Measured properties

Researchers measured KAl2Br7 (mean terminal bond in M2X7 anion, for Al-Br) and found that its bond length is 2.3 Å. Researchers measured CuGaO2 (delafossite, shortest Cu-Cu distance in the layer, not the Cu-O bond, for Cu-Cu) and found that its bond length is 3 Å. Researchers measured VO2 (rutile type, the four equal bonds of the octahedron, for V-O) and found that its bond length is 1.9 Å. Researchers measured CaSi2 (hR6, Si(2)-Si(2), for Si-Si) and found that its bond length is 2.5 Å. When NbOBr2 (for Nb-Nb) is measured, the bond length is 3.1 Å. When Cu2ZrF8(H2O)12 (C2/c, monoclinic, mean of ZrF8 antiprism, for Zr-F) is measured, the bond length is 2.1 Å. Researchers measured P (white, within P4 molecules, for P-P) and found that its bond length is 2.2 Å. When MnSO4 (Cmcm, α, shorter of two Mn-O distances, for Mn-O) is measured, the bond length is 2.1 Å. Researchers measured SnF4 (two shorter trans Sn-F bonds, for Sn-F) and found that its bond length is 1.9 Å. Researchers measured Na2Ru(NO)(OH)(NO2)4 (Ru to nitrosyl N, for Ru-N) and found that its bond length is 1.7 Å. When Be3N2 (β, shortest, Be(1)-N(2), for Be-N) is measured, the bond length is 1.6 Å. When PrBa2Cu3O7 (Pmmm, orthorhombic, Cu(1)-O(1) bond, for Cu-O) is measured, the bond length is 1.8 Å. When UO2(NO3)2(H2O)2 (short bond in uranyl group, for U-O) is measured, the bond length is 1.8 Å. When HgBa2Ca2Cu3O8 (Hg-1223, tetragonal, oxygen-doped, O8+delta; in-plane bond, Cu1 and Cu2 sites, for Cu-O, in the basal plane) is measured, the bond length is 1.9 Å. When In2Mo15Se19 (shortest intracluster distance, for Mo-Mo) is measured, the bond length is 2.7 Å. When RbLiF2 (mean of 8 neighbours, for Rb-F) is measured, the bond length is 3 Å.